Reported measurements

compound, source, reflectance [%]
"Sb (R-3m, at 640 nm, antimony, rhombohedral, R2, higher of two polarisations)", experimental, 70.2
"Pb6Sn2FeSb2S14 (at 656 nm, potosiite, R2, maximum of bireflectance)", experimental, 34.5
"AuSb2 (at 546 nm, aurostibnite)", experimental, 61
"Rh (film, at 1500 nm, freshly evaporated mirror coating)", experimental, 87.7
Fe (visible light), experimental, 57
"Fe (at 700 nm, mainly polished surfaces, 298 K)", experimental, 58.7
"C (at 546 nm, graphite, in the basal plane)", experimental, 26.4
"Cr (at 1000 nm, 298 K)", experimental, 63
"Cu2FeSnS4 (I-42m, at 400 nm, stannite, R2, higher of two polarised values, natural mineral)", experimental, 20.4
"Si (at 206.6 nm, derived from measured dielectric function)", experimental, 67.7
"Ag5SbSe3.56S0.44 (P212121, at 640 nm, selenostephanite, R2 of anisotropic section)", experimental, 33
"Cu (film, at 1000 nm)", experimental, 98
Ag (at 3500 nm), experimental, 98.4
"InP (at 206.6 nm, 300 K)", experimental, 46.1
"Au (film, at 200 nm)", experimental, 22.5
"Rh (at 600 nm, specular, Heraeus data)", experimental, 80
"Pb19Sb13S35Cl7 (at 440 nm, ardaite, R1, polarised, natural mineral)", experimental, 31.3
"Pb4(CO3)Cl6(H2O) (at 589 nm, barstowite, polished section, higher of two anisotropic values)", experimental, 13.1
"NiAs2 (at 546 nm, pararammelsbergite, R2, maximum polarised reflectance in air)", experimental, 59.7
"Pb14As6S23 (P21/m, at 640 nm, jordanite, R1, lower polarised reflectance)", experimental, 36.7
"SnSb (at 460 nm, stistaite, polished section)", experimental, 78
"Al (at 619.9 nm, 298 K)", experimental, 91.48
"PbCu4FeBiS6 (at 589 nm, miharaite, R1 of anisotropic section)", experimental, 31.7
"Pd5Sb2 (at 580 nm, stibiopalladinite, hexagonal, polished section, in air)", experimental, 55.4
"Bi2S3 (at 546 nm, bismuthinite, along a)", experimental, 43.8
"Pd1.99As0.81Bi0.2 (at 470 nm, R2 polarisation, natural mineral)", experimental, 54.5
"Al (film, at 550 nm)", experimental, 92
"Cu (film, at 1500 nm, fresh vacuum-evaporated surface)", experimental, 98.5
"W (at 450 nm, polished, near-normal 15 deg incidence, 298 K)", experimental, 46.5
"AgBiTe2 (at 400 nm, volynskite, R2, maximum for anisotropic grain)", experimental, 58.1
Au (at 9000 nm), experimental, 98
"Ag2HgS2 (P21/c, at 420 nm, imiterite, R1, lower of two polarised values)", experimental, 29.8